Laboratory data

SiO2 (quartz) by measurement -> static permittivity 4.4
BaTiO3 (tetragonal 4mm, constant stress (free), along c) by measurement -> static permittivity 168
NaCl (Fm-3m, NaCl structure, 500 Hz to 20 MHz, 300 K) by measurement -> static permittivity 5.92
LiTaO3 (trigonal 3m, unclamped, along c) by measurement -> static permittivity 45
Gd2O3 (film, single-crystal thin film) by measurement -> static permittivity 22
Al2O3 (film, RF sputtered film) by measurement -> static permittivity 8
Ba3ZnTa2O9 (ceramic, microwave, sintered 1350 C 2 h, density 7.75 g/cm3) by measurement -> static permittivity 29.6
YbS (Fm-3m) by measurement -> static permittivity 9.5
Li2CO3 (at 0.2 MHz, 291 K) by measurement -> static permittivity 4.9
Bi3.2Sm0.8Ti3O12 (ceramic) by measurement -> static permittivity 270
C (Fd-3m, polycrystal, diamond, CVD, at 35-50 GHz, 298 K) by measurement -> static permittivity 5.7
Ca0.85Nd0.1TiO3 (ceramic, microwave frequency) by measurement -> static permittivity 141
AgBr by measurement -> static permittivity 13.1
SrSO4 (celestite, radio frequency, along c) by measurement -> static permittivity 8.26
Al2O3 (ceramic, 99.6% alumina, at 1 kHz) by measurement -> static permittivity 9.9
PbNb2O6 (ceramic, poled, K3 along poling axis, along c, 298 K) by measurement -> static permittivity 280
ZrO2 (gate dielectric material) by measurement -> static permittivity 25
C (polycrystal, diamond, CVD, high optical quality, at 35 GHz) by measurement -> static permittivity 5.68
MgNb2O6 (ceramic, microwave frequency) by measurement -> static permittivity 21.4
Li2B4O7 (free (constant stress), along c, 298 K) by measurement -> static permittivity 10.1
Pb(Mg0.24Nb0.48Ti0.28)O3 (perovskite, 3m, eps11 = eps22, constant stress, [111]-poled single-domain, perpendicular to poling, in the basal plane, 298 K) by measurement -> static permittivity 4983
RbBr (Fm-3m, NaCl structure, at 1 MHz, 309 K) by measurement -> static permittivity 4.85
CdS (hexagonal, free (constant stress), along c) by measurement -> static permittivity 10.33
Ba0.54Sr0.46Nb2O6 (doped with 0.5 wt% Y2O3, along c, 298 K) by measurement -> static permittivity 800